Task: give the experimental result for Zr0.76Y0.24O1.88 (cubic, for Zr-O).
Answer: bond length 2.16 Å

Q: What bond length has been measured for CeB6 (Pm-3m, CaB6 type, intraoctahedral, for B-B)?
A: 1.762 Å.